- Hg3Ga2Te6 (to metallic phase, increasing pressure): transition pressure (experimental) 6 GPa
- CaCO3 (calcite I, to calcite II): transition pressure (experimental) 1.4 GPa
- Zr (ω, to β, 298 K): transition pressure (experimental) 33 GPa
- ZnTe (F-43m, zincblende, to cinnabar structure): transition pressure (experimental) 9.3 GPa